| compound | standard entropy [cal/(mol K)], measured |
|---|---|
| UN (mean of two studies, 298 K) | 15 |
| Ce2S3 (cubic, 298 K) | 43 |